Reported measurements

[measured] Cr3Ru: superconducting temperature = 3.3 K
[measured] Sr2YRuO6 (Cu-doped, onset, approximate): superconducting temperature = 49 K
[measured] Ga (amorphous): superconducting temperature = 8.6 K
[measured] La1.806Sr0.194CuO4 (overdoped): superconducting temperature = 30 K
[measured] CaFe0.85Co0.15AsH (P4/nmm, ZrCuSiAs structure): superconducting temperature = 24 K
[measured] HoBa2Cu3O7 (oxygen content 7-δ): superconducting temperature = 89.5 K
[measured] B4Ru4Sc (LuRu4B4 type (tI72)): superconducting temperature = 7.2 K
[measured] Pd3Sn2: superconducting temperature = 0.64 K
[measured] SrFe2As2 (film, 100 nm epitaxial film after 4-6 h air exposure, Sr-deficient): superconducting temperature = 25 K
[measured] Tl2Ba2CuO6 (Tl-2201, maximum, optimal doping): superconducting temperature = 90 K
[measured] V3Si: superconducting temperature = 16.8 K
[measured] SmMo6S8 (R-3, Chevrel phase, rhombohedral): superconducting temperature = 2.4 K
[measured] Hg (I4/mmm, β, Aa): superconducting temperature = 3.949 K
[measured] YBa2Cu3O7 (oxygen deficient): superconducting temperature = 90 K
[measured] CuSeTe: superconducting temperature = 2 K
[measured] Bi1.6Pb0.4Sr1.9La0.1CuO6 (zero resistance, as-grown, along c): superconducting temperature = 43.8 K